Experimental results

When Fe0.75Rh0.25 is measured, the Curie temperature is 987 K.
When Cr0.1(Bi0.22Sb0.78)1.9Te3 (film, uniformly doped thin film, approximate, zero field) is measured, the Curie temperature is 9 K.
Researchers measured Gd2Fe14B and found that its Curie temperature is 659 K.
When Ni0.35Zn0.65Fe2O4 (Fd-3m, ceramic, spinel) is measured, the Curie temperature is 430 K.
Researchers measured Ba2Co2Fe12O22 (Y-type) and found that its Curie temperature is 613 K.
When Mn3O4 (film) is measured, the Curie temperature is 46 K.
Researchers measured CoPt3 (Fm-3m, fcc, disordered, approximate) and found that its Curie temperature is 480 K.
Researchers measured La0.667Sr0.333MnO3 (perovskite, approximate value) and found that its Curie temperature is 360 K.
Researchers measured CuCr2S4 and found that its Curie temperature is 378 K.
When Cu2OSeO3 (P213, ferromagnetic-like transition, ferrimagnetic spin arrangement) is measured, the Curie temperature is 59 K.
Researchers measured Fe0.01Pd0.99 and found that its Curie temperature is 37 K.
When Cu2OSeO3 (cubic) is measured, the Curie temperature is 60 K.
Researchers measured La(Fe0.65Al0.35)13 and found that its Curie temperature is 201 K.
Researchers measured Ni0.50Zn0.475Co0.04Fe1.985O4 (ceramic) and found that its Curie temperature is 555 K.
When SmCo2Ni3 is measured, the Curie temperature is 385 K.
When Y3In0.14Fe4.86O12 is measured, the Curie temperature is 525 K.
Researchers measured NiCrFeO4 (ceramic, nanocrystalline) and found that its Curie temperature is 642 K.
Researchers measured GdGa0.7Cu0.3 and found that its Curie temperature is 190 K.
Researchers measured TbAl2 (in a field of 19 kOe) and found that its Curie temperature is 121 K.
When Nd0.5Sr0.5MnO3 (perovskite, ferromagnetic metal between 160 K and Tc; antiferromagnetic charge-ordered below) is measured, the Curie temperature is 255 K.
When Dy1.152Fe4B4 is measured, the Curie temperature is 12 K.
Researchers measured Ni3Mn (Pm-3m, Cu3Au type, atomically ordered) and found that its Curie temperature is 759 K.
Researchers measured La0.835Na0.165MnO3 and found that its Curie temperature is 342 K.
When Lu3Fe5O12 (Ia-3d, garnet) is measured, the Curie temperature is 539 K.